Task: give the experimental result for GaP.
Answer: shear modulus 56 GPa

Task: give the experimental result for Cd (polycrystal, hcp).
Answer: shear modulus 22 GPa

Task: give the experimental result for Ag (Voigt average from single-crystal elastic constants).
Answer: shear modulus 34 GPa

Task: give the experimental result for La.
Answer: shear modulus 15 GPa